[lab-measured] MgF2 (298 K): formation enthalpy = -1102.9 kJ/mol
[lab-measured] CaCrO4 (I41/amd, 298.15 K): formation enthalpy = -1379 kJ/mol
[lab-measured] Fe2O3 (298 K): formation enthalpy = -822.71 kJ/mol
[lab-measured] NH4Cl (solid, 298 K): formation enthalpy = -315.1 kJ/mol
[lab-measured] PdSi: formation enthalpy = -57.8 kJ/mol
[lab-measured] TiN (cubic, 298 K): formation enthalpy = -338 kJ/mol
[lab-measured] CrO3 (298 K): formation enthalpy = -579.45 kJ/mol
[lab-measured] SiO2 (P42/mnm, stishovite, 298 K): formation enthalpy = -864 kJ/mol
[lab-measured] KAlSi3O8 (microcline, 298 K): formation enthalpy = -3969.6 kJ/mol
[lab-measured] NH4MnO4: formation enthalpy = -694 kJ/mol
[lab-measured] NbGe0.15 (Nb3Ge phase, Nb-rich limit, 298 K): formation enthalpy = -16.69 kJ/mol
[lab-measured] HgBr2 (orthorhombic, 298.15 K): formation enthalpy = -170.7 kJ/mol
[lab-measured] Cs2CeCl6 (298 K): formation enthalpy = -1974.1 kJ/mol
[lab-measured] AgNO3 (298 K): formation enthalpy = -120 kJ/mol
[lab-measured] CsNH2 (tetragonal): formation enthalpy = -119 kJ/mol
[lab-measured] N2O5 (solid, 298 K): formation enthalpy = -41.9 kJ/mol